Values from experiment

| composition | longitudinal speed of sound [km/s], lab-measured |
|---|---|
| Mg1.8Fe0.2SiO4 (olivine) | 8.4 |